Reported measurements

In the laboratory, NdSF (at 589 nm, middle principal value) shows a refractive index of 2.04.
In the laboratory, Ba (at 435.8 nm, in vacuum) shows a refractive index of 0.78.
According to lab measurements, Na2HPO4(H2O)7 (at 589 nm, least principal value, 298 K) has a refractive index of 1.4412.
According to lab measurements, BaFCl (at 589 nm, least principal value) has a refractive index of 1.633.
According to lab measurements, K2Cr2O7 (single index listed) has a refractive index of 1.738.
In the laboratory, Na4P2O7 (at 589 nm, greatest principal value) shows a refractive index of 1.496.
In the laboratory, NaNO2 (at 1064 nm, orthorhombic, greatest principal value) shows a refractive index of 1.6319.
In the laboratory, FeSO4(H2O)7 (P21/c, at 589 nm, melanterite, greatest principal value) shows a refractive index of 1.4866.
According to lab measurements, RbF (at 589 nm) has a refractive index of 1.398.
According to lab measurements, Al4(OH)3(PO4)3(H2O)9 (at 589 nm, least principal value) has a refractive index of 1.511.
According to lab measurements, NH4H2PO4 (at 265 nm, in the basal plane, 293 K) has a refractive index of 1.59.
In the laboratory, Nb2O5 (film, approximate, at midpoint of transparency range) shows a refractive index of 2.2.
According to lab measurements, SiO2 (at 589 nm, quartz, approximate mean, 298 K) has a refractive index of 1.55.
In the laboratory, Al2O3 (at 60 nm) shows a refractive index of 0.805.
According to lab measurements, CdS (at 589 nm, hexagonal 6mm, in the basal plane) has a refractive index of 2.501.
In the laboratory, Dy2O3 (at 589 nm, B-type) shows a refractive index of 2.035.
According to lab measurements, K5Nd(SO4)4 (at 591 nm, least principal value) has a refractive index of 1.552.
According to lab measurements, AlSb has a refractive index of 3.4.
In the laboratory, SiO2 (at 200 nm, quartz) shows a refractive index of 1.649.
According to lab measurements, Ag3SbS3 (at 670.8 nm, pyrargyrite, natural mineral, in the basal plane) has a refractive index of 3.084.
According to lab measurements, S (Fddd, at 589 nm, orthorhombic, middle principal value) has a refractive index of 2.037.
In the laboratory, BaF2 (infrared window material, rounded) shows a refractive index of 1.5.
According to lab measurements, BaTiO3 (point group 4mm, in the basal plane) has a refractive index of 2.39.
In the laboratory, NH4H2PO4 (at 656 nm, along c) shows a refractive index of 1.4768.